Experimental results

BiOCl (298 K) | experimental | standard entropy 103 J/(mol K)